Reported measurements

## PF3 (triple point)
Lab-measured results
melting point: -151.5 °C

## HfN
Lab-measured results
melting point: 3330 °C

## Pt0.929Pd0.071 (composition converted from 96/4 mass percent)
Lab-measured results
melting point: 1750 °C

## Sb
Lab-measured results
melting point: 631 °C

## NaAlO2
Lab-measured results
melting point: 1800 °C

## CrB (Cmcm, CrB type, congruent)
Lab-measured results
melting point: 2100 °C

## ZnCl2 (approximate)
Lab-measured results
melting point: 318 °C

## Ti5Si3 (P63/mcm, Mn5Si3 type)
Lab-measured results
melting point: 2130 °C

## KCdCl3
Lab-measured results
melting point: 428 °C

## SO2(NH2)2 (Fdd2)
Lab-measured results
melting point: 92 °C

## Mg(VO3)2 (incongruent)
Lab-measured results
melting point: 750 °C

## Ni2Si (β)
Lab-measured results
melting point: 1318 °C

## P3S6
Lab-measured results
melting point: 298 °C

## MgSO4 (orthorhombic)
Lab-measured results
melting point: 1137 °C

## Mg4GeO6
Lab-measured results
melting point: 1497 °C

## VN (Fm-3m, NaCl type)
Lab-measured results
melting point: 2350 °C

## LiYF4 (I41/a)
Lab-measured results
melting point: 842 °C

## GdBa2Cu3O7 (incongruent, peritectic decomposition, no Ag added)
Lab-measured results
melting point: 1028 °C

## KMg3AlSi3O10F2 (fluorophlogopite, synthetic mica)
Lab-measured results
melting point: 1387 °C

## Tl2UF6
Lab-measured results
melting point: 620 °C

## PuF6 (Pnma, triple point, under own vapour pressure)
Lab-measured results
melting point: 51.59 °C

## P2O5 (tetragonal)
Lab-measured results
melting point: 580 °C

## KMgCl3(H2O)6 (carnallite, incongruent, to sylvite and solution)
Lab-measured results
melting point: 167.5 °C

## K3YF6 (congruent)
Lab-measured results
melting point: 980 °C

## H2O (P63/mmc, ice Ih)
Lab-measured results
melting point: 0 °C

## Pb5F8I2 (incongruent)
Lab-measured results
melting point: 573 °C

## Mo2C
Lab-measured results
melting point: 2520 °C

## Bi2Ni3S2 (parkerite)
Lab-measured results
melting point: 686 °C

## MnI2(H2O)9
Lab-measured results
melting point: -9.3 °C

## LiBr (cubic, approximate)
Lab-measured results
melting point: 551 °C

## Zn (rounded value)
Lab-measured results
melting point: 400 °C

## Na2V4O11
Lab-measured results
melting point: 614 °C